Experimental results

- K2Ca(CO3)2 (fairchildite): density (experimental) 2.44 g/cm³
- Ca2Mg5Si8O22(OH)2 (tremolite): density (experimental) 2.98 g/cm³
- Pb (Fm-3m, fcc (A1), rolled and electrolytic lead, mean of six, 298 K): density (experimental) 11.331 g/cm³
- AgCl (273 K): density (experimental) 5.589 g/cm³
- Rb2KMoF6 (Fm-3m, powder, elpasolite): density (experimental) 3.92 g/cm³
- SrFe12O19 (P63/mmc, M-type hexagonal, theoretical (X-ray) density): density (experimental) 5.101 g/cm³
- P (less dense of two forms listed): density (experimental) 1.83 g/cm³
- Ni (Fm-3m, fcc, 293 K): density (experimental) 8.8 g/cm³